Experimental results

Yb2Si2O7 (keiviite-(Yb), thortveitite type) by measurement -> monoclinic angle β 102 °
Rb2Hg3Sn2S8 (monoclinic) by measurement -> monoclinic angle β 98 °